Ti (α, 298 K) | experimental | unit cell a = 2.951 Å, c = 4.679 Å
CrOCl | experimental | unit cell a = 3.84 Å, b = 3.2 Å
Rh2As (β, Co2P type (C23)) | experimental | unit cell a = 5.904 Å
AmO2 (Fm-3m, fluorite, 298 K) | experimental | unit cell a = 5.375 Å
Sm1.32Pb1.68Ge1.67Se7 (hexagonal) | experimental | unit cell a = 10.457 Å
Mn2GeSe4 (orthorhombic) | experimental | unit cell a = 13.35 Å, b = 7.765 Å, c = 6.307 Å
Y2O3 (cubic cell) | experimental | unit cell a = 10.604 Å
Si3N4 (P63/m, β) | experimental | unit cell c = 2.907 Å